Task: give the experimental result for CdCO3 (R-3c, calcite type, in the basal plane, 298 K).
Answer: linear thermal expansion coefficient -2.13 10⁻⁶/K

Q: What linear thermal expansion coefficient has been measured for Si3N4 (ceramic, typical value, 293 to 1273 K)?
A: 2.9 10⁻⁶/K.

Q: What linear thermal expansion coefficient has been measured for Sn?
A: 20.3 10⁻⁶/K.

Task: give the experimental result for Cr2O3 (rhombohedral).
Answer: linear thermal expansion coefficient 6.7 10⁻⁶/K

Q: What linear thermal expansion coefficient has been measured for Bi (298 K)?
A: 13.41 10⁻⁶/K.

Q: What linear thermal expansion coefficient has been measured for NbC0.884 (fcc, 298 to 771 K)?
A: 6.65 10⁻⁶/K.

Task: give the experimental result for YBa2Cu3O7 (along b, 298 to 873 K).
Answer: linear thermal expansion coefficient 11 10⁻⁶/K

Q: What linear thermal expansion coefficient has been measured for W (bcc, room temperature or 0-100 C mean)?
A: 4.44 10⁻⁶/K.

Task: give the experimental result for Mg2SiO4 (forsterite, Pbnm setting, along b, 296 to 1873 K).
Answer: linear thermal expansion coefficient 16.7 10⁻⁶/K

Task: give the experimental result for Cd (hcp, 294 K).
Answer: linear thermal expansion coefficient 29.9 10⁻⁶/K

Q: What linear thermal expansion coefficient has been measured for Al2O3 (sapphire, in the basal plane, 800 K)?
A: 8.3 10⁻⁶/K.

Task: give the experimental result for PbTiO3 (800 K).
Answer: linear thermal expansion coefficient 8.3 10⁻⁶/K